formula	standard entropy (measured) [J/(mol K)]
BN (P63/mmc, hexagonal, 298 K)	14.8